Laboratory data

As measured, LaCoO3 is found to have a Debye temperature of 480 K.

Nb0.1Mo0.9 (Im-3m, bcc, calorimetric) was studied experimentally, and its Debye temperature equals 487.4 K.

NiO (elastic, 298 K) was studied experimentally, and its Debye temperature equals 579 K.

RbCl (Fm-3m, NaCl structure, near 0 K, elastic, 0 K) was studied experimentally, and its Debye temperature equals 168.8 K.

RbI (effective value at T near half the Debye temperature, calorimetric) was studied experimentally, and its Debye temperature equals 115 K.

As measured, GaSb is found to have a Debye temperature of 269 K.

Re (from Mössbauer recoil-free fraction, 187Re 134 keV) was studied experimentally, and its Debye temperature equals 291 K.

As measured, CoO (Fm-3m, rock salt, elastic, 303 K) is found to have a Debye temperature of 524.5 K.

Pb (low-temperature limit, from T^3 specific heat, calorimetric) was studied experimentally, and its Debye temperature equals 105 K.

As measured, Pt (from thermal expansion, thermal expansion) is found to have a Debye temperature of 236 K.

TiH1.8 (Ti-site Debye temperature only, calibrated against Ti metal at 420 K) was studied experimentally, and its Debye temperature equals 420 K.

As measured, YNi3.5Al1.5 (polycrystal, Haucke compound, under 2% second phase, calorimetric) is found to have a Debye temperature of 473.1 K.

LiF (Debye fit near T = 0.3 theta, calorimetric) was studied experimentally, and its Debye temperature equals 680 K.

CoO (elastic, 298 K) was studied experimentally, and its Debye temperature equals 513 K.

As measured, Cu (Fm-3m, fcc, 298 K) is found to have a Debye temperature of 315 K.

As measured, W is found to have a Debye temperature of 379 K.

As measured, NaCl (from room-temperature elastic constants, elastic, 298 K) is found to have a Debye temperature of 302 K.

As measured, C (graphite, Debye fit near T = 0.3 theta, calorimetric) is found to have a Debye temperature of 700 K.

Yb (α, value at 0 K, calorimetric) was studied experimentally, and its Debye temperature equals 117.6 K.

As measured, YB6 is found to have a Debye temperature of 922 K.

Pd (effective bulk value, high-energy LEED limit, diffraction) was studied experimentally, and its Debye temperature equals 274 K.

La (effective value at T near half the Debye temperature, calorimetric) was studied experimentally, and its Debye temperature equals 130 K.

As measured, Ag2Te (β, cubic) is found to have a Debye temperature of 120 K.

SiO2 (stishovite, from room-temperature elastic moduli, elastic, 298 K) was studied experimentally, and its Debye temperature equals 1217 K.